Experimental results

According to lab measurements, SrTiO3 (298 K) has a standard entropy of 26 cal/(mol K). In the laboratory, Sc2O3 (includes estimated entropy below lowest measured temperature, 298.15 K) shows a standard entropy of 18.4 cal/(mol K). According to lab measurements, PrP (298 K) has a standard entropy of 20.09 cal/(mol K). In the laboratory, LiClO4(H2O)1 (298 K) shows a standard entropy of 37.1 cal/(mol K). According to lab measurements, CuS (covellite, 298 K) has a standard entropy of 15.9 cal/(mol K). In the laboratory, BeS (298 K) shows a standard entropy of 8 cal/(mol K). According to lab measurements, Se (trigonal, 298 K) has a standard entropy of 10.15 cal/(mol K). According to lab measurements, Ca2Al2SiO7 (gehlenite) has a standard entropy of 48.1 cal/(mol K). According to lab measurements, CdI2 (298 K) has a standard entropy of 40.2 cal/(mol K). In the laboratory, K2Si4O9 (298 K) shows a standard entropy of 63.5 cal/(mol K). According to lab measurements, PbMoO4 (wulfenite, tetragonal, 298 K) has a standard entropy of 39.7 cal/(mol K). According to lab measurements, CoSb3 (298 K) has a standard entropy of 38.7 cal/(mol K).